formula, source, melting point [°C]
"Mg2Si2O6 (Pbcn, protoenstatite, incongruent, to forsterite plus liquid)", measured, 1557
"BaAl4 (I4/mmm, BaAl4 type)", measured, 1104
"CaO (Fm-3m, NaCl type)", measured, 2930
RbTaOCl4, measured, 675
Na4P2O7, measured, 998
SO2(NH2)2, measured, 92
BBr3, measured, -46
WO3 (orthorhombic), measured, 1473
PbSe (congruent), measured, 1076
ICl, measured, 27.5
"Pd (99.9% pure, listed as solidus)", measured, 1554
PbF2, measured, 850
LiClO4(H2O)3, measured, 93
HgBr2, measured, 244
AgGaSe2, measured, 847
MgO (whisker), measured, 2850
Cl2 (solid), measured, -101.3
PbSO4, measured, 1070
Pb2P2O7 (orthorhombic), measured, 824
"LaSrAlO4 (I4/mmm, K2NiF4 type)", measured, 1650
Co2Zr, measured, 1560
ThSiO4 (melts with decomposition), measured, 1975
"HfN (Fm-3m, NaCl type)", measured, 3387
NiSi2, measured, 990